FeB (film, diffusion boride layer on ARMCO iron, microhardness) was studied experimentally, and its Vickers hardness equals 2125 kgf/mm².

Fe2O3 (hematite, oxide scale on steel) was studied experimentally, and its Vickers hardness equals 1000 kgf/mm².

As measured, As8S9 (C2/c, alacranite, 20 g load) is found to have a Vickers hardness of 69 kgf/mm².

As measured, Bi6Te2O13 (pingguite, 50 g load) is found to have a Vickers hardness of 510 kgf/mm².

Mg80Y5Ni15 (amorphous, melt-spun metallic glass) was studied experimentally, and its Vickers hardness equals 224 kgf/mm².

As measured, Al0.97Co0.03 (splat-cooled metastable solid solution, microhardness) is found to have a Vickers hardness of 350 kgf/mm².

Al2O3 (R-3c, corundum, HV1, typical mean value) was studied experimentally, and its Vickers hardness equals 2800 kgf/mm².

Fe2B (film, layer on 0.07% C steel, non-electrolysis boriding at 950 C, microhardness) was studied experimentally, and its Vickers hardness equals 1380 kgf/mm².

ThC2 (HV 0.05 microhardness) was studied experimentally, and its Vickers hardness equals 600 kgf/mm².

Re (annealed, approximate guide value) was studied experimentally, and its Vickers hardness equals 400 kgf/mm².

As measured, Th3Rh4 is found to have a Vickers hardness of 155 kgf/mm².

Pt0.933Fe0.067 (2 wt% solute, solution-treated and water-quenched) was studied experimentally, and its Vickers hardness equals 114 kgf/mm².